In the laboratory, LiOH (P4/nmm, at 589 nm, tetragonal (B10), in the basal plane) shows a refractive index of 1.4644.
According to lab measurements, ZnO (powder, pigment, mean index) has a refractive index of 2.02.
In the laboratory, Ca2BaSi3O9 (P-1, at 589 nm, walstromite, least principal value) shows a refractive index of 1.668.
According to lab measurements, NaCe(SO4)2(H2O) (crystals described as biaxial positive, greatest principal value) has a refractive index of 1.614.
In the laboratory, MgSiO3 (Pbca, at 589 nm, orthopyroxene, middle principal value) shows a refractive index of 1.653.
According to lab measurements, Pb2CuCl2(OH)4 (at 589 nm, diaboleite, in the basal plane) has a refractive index of 1.98.
In the laboratory, LiIO3 (at 1064 nm, in the basal plane) shows a refractive index of 1.857.
According to lab measurements, Li2GeO3 (Cmc21, at 589 nm, orthorhombic, single value) has a refractive index of 1.73.
In the laboratory, Zn2AsO4(OH) (at 589 nm, adamite, middle principal value) shows a refractive index of 1.742.
In the laboratory, TiO2 (P42/mnm, at 708 nm, rutile, in the basal plane, 298 K) shows a refractive index of 2.5495.
According to lab measurements, PbCO3 (at 589 nm, cerussite, middle principal value) has a refractive index of 2.074.
In the laboratory, VOSO4(H2O)5 (at 589 nm, minasragrite, middle principal value) shows a refractive index of 1.525.